Values from experiment

Hg (β (tI2), to γ, oP4) by measurement -> transition pressure 12 GPa
HgIn2Te4 (tetragonal, chalcopyrite type, to metallic phase, increasing pressure) by measurement -> transition pressure 4.8 GPa
FeCO3 (rhombohedral phase I, to orthorhombic phase II, onset at high temperature, 1400 K) by measurement -> transition pressure 50 GPa
MnF2 (P42/mnm, rutile) by measurement -> transition pressure 1.5 GPa
HgSe (F-43m, zincblende, to distorted zincblende, alternative sequence, 298 K) by measurement -> transition pressure 2.1 GPa
AgInSe2 (to NaCl-like structure) by measurement -> transition pressure 4 GPa
CaO (Fm-3m, B1 (NaCl type), to B2 (CsCl type), approximate, under shock) by measurement -> transition pressure 70 GPa
KCN (between modifications III and IV, 323 K) by measurement -> transition pressure 2.3085 GPa
Se (Se-IV, to Se-V (beta-Po type)) by measurement -> transition pressure 60 GPa
ZnTe (powder, high-pressure phase I, to high-pressure phase II, on compression, quasihydrostatic, midpoint of resistance drop, 298 K) by measurement -> transition pressure 12 GPa
Pb (Fm-3m, fcc, to hcp, cold compression, approximate) by measurement -> transition pressure 14 GPa
NaClO4 (between phases I and II, 323 K) by measurement -> transition pressure 2.1869 GPa
CdTe (Fm-3m, NaCl, to Cmcm, on pressure increase, 298 K) by measurement -> transition pressure 10.1 GPa
LiCd (Fd-3m, NaTl type, to CsCl structure) by measurement -> transition pressure 11 GPa
Pb (to hcp) by measurement -> transition pressure 13 GPa
Se (α (α-Se type, hP3), to β, mP3) by measurement -> transition pressure 14 GPa